| composition | ferroelectric Curie temperature [K], experimental |
|---|---|
| DyMnO3 (improper, at spiral spin lock-in transition) | 18 |